compound, source, saturation magnetisation [T]
"Fe (extrapolated to 0 K, 0 K)", lab-measured, 2.192
"Fe0.632Ge0.368 (amorphous, film, extrapolated to 0 K, 0 K)", lab-measured, 1.051